Laboratory data

| formula | thermal conductivity [W/(m K)], measured |
|---|---|
| Al6Si2O13 (mullite, packaging-grade ceramic, 298 K) | 5 |